Values from experiment

composition, source, heat capacity [J/(mol K)]
"CaCO3 (aragonite, 298 K)", measured, 81.3
"W (mean over range, 273 to 373 K)", measured, 25.38
CaCO3 (calcite), measured, 85.5
Na (293 K), measured, 28.9